For Ce2Sn5, the forbidden gap is zero.

CeIrIn5 has no forbidden gap: it is a metal.

For CeOs2, the forbidden gap is zero.

CePtSi3 is a metal (E_g = 0 eV).

Ce2S3 is a semiconductor with a forbidden gap of 2.0 eV.

CePt5 has a forbidden gap of 0 eV. It is a metal.